composition & method & breakdown field [MV/cm] \\
\hline
Al2O3 (ceramic, 96% purity) & experiment & 0.15 \\
GaN & experiment & 3.4 \\